Measured properties

In the laboratory, AgI shows a melting point of 540 °C.
According to lab measurements, Ta2O5 has a melting point of 1900 °C.
According to lab measurements, Zr has a melting point of 1851 °C.
In the laboratory, SiO2 (cristobalite) shows a melting point of 1725 °C.